Experimental results

By experiment, one obtains for Cd2Re2O7 (pyrochlore) a superconducting temperature of 1.3 K.
By experiment, one obtains for NbGe0.159 (Pm-3n, β-W) a superconducting temperature of 4.9 K.